Ni0.74Fe0.26 (Fe percentage not stated as atomic or weight, for Ni, 1087 to 1473 K) was studied experimentally, and its diffusion prefactor D0 equals 0.00176 cm²/s.

As measured, Ge (self-diffusion, vacancy-dominated, for Ge) is found to have a diffusion prefactor D0 of 13.6 cm²/s.

As measured, Co (ferromagnetic range, for Zn, 1081 to 1393 K) is found to have a diffusion prefactor D0 of 0.12 cm²/s.

As measured, Ag0.9914Cd0.0086 (for Ag, 773 to 1073 K) is found to have a diffusion prefactor D0 of 0.18 cm²/s.

As measured, Si (for Bi, 1463 to 1667 K) is found to have a diffusion prefactor D0 of 1.08 cm²/s.

GaAs (for Be, 700 to 1250 K) was studied experimentally, and its diffusion prefactor D0 equals 7.3e-06 cm²/s.

As measured, PbSe (in vacuum, for Pb, 673 to 1073 K) is found to have a diffusion prefactor D0 of 5e-06 cm²/s.

As measured, Se (polycrystal, for Te) is found to have a diffusion prefactor D0 of 5.4e-06 cm²/s.